CuI (298 K) was studied experimentally, and its density equals 5.65 g/cm³.
As measured, CaF2 (Fm-3m, fluorite, X-ray density) is found to have a density of 3.186 g/cm³.
As measured, LiBr(H2O) is found to have a density of 2.51 g/cm³.
As measured, FeSO4(H2O) (C2/c, szomolnokite, synthetic) is found to have a density of 3.092 g/cm³.
Fe2O3 (maghemite, printed as specific gravity) was studied experimentally, and its density equals 4.87 g/cm³.
As measured, Cu2(AsO4)(OH) (olivenite) is found to have a density of 4.46 g/cm³.
Mn2(SO4)3 (hexagonal) was studied experimentally, and its density equals 3.24 g/cm³.
As measured, FeS2 (pyrite, mean specific gravity of gem material) is found to have a density of 4.9 g/cm³.
As measured, Ca3Cr2Si3O12 (uvarovite) is found to have a density of 3.83 g/cm³.
As measured, C (amorphous, film, tetrahedral amorphous carbon, 600 A film, pulsed laser deposited at 27 J/cm2) is found to have a density of 3.2 g/cm³.
SnI4 (288 to 298 K) was studied experimentally, and its density equals 4.46 g/cm³.
HoRh1.2Sn3.9 (phase II or III, not distinguished, 298 K) was studied experimentally, and its density equals 8.9 g/cm³.
CaSO4 (orthorhombic) was studied experimentally, and its density equals 3 g/cm³.
Pd (fcc, 293.15 K) was studied experimentally, and its density equals 11.99 g/cm³.
As measured, Mo (rounded to integer) is found to have a density of 10 g/cm³.
ZrO2 (cubic) was studied experimentally, and its density equals 6.28 g/cm³.
Pb3Sb8S15 (fülöppite) was studied experimentally, and its density equals 5.22 g/cm³.
YbH2 (α) was studied experimentally, and its density equals 8.09 g/cm³.
Al (293 K) was studied experimentally, and its density equals 2.696 g/cm³.
ZnO (hexagonal) was studied experimentally, and its density equals 5.66 g/cm³.
As measured, Na1.67Mg0.67Al10.33O17 (β''-Al2O3) is found to have a density of 3.299 g/cm³.
As measured, KNaCO3(H2O)6 (monoclinic) is found to have a density of 1.633 g/cm³.
Al2O3 (ceramic, theoretical full density) was studied experimentally, and its density equals 3.99 g/cm³.
FeS2 (298 K) was studied experimentally, and its density equals 5 g/cm³.